Reported measurements

Researchers measured Ta (Im-3m, bcc, for Ta-Ta) and found that its bond length is 2.854 Å.
Researchers measured SbSI (Pna21, ferroelectric (phase II), for Sb-I, 278 K) and found that its bond length is 2.987 Å.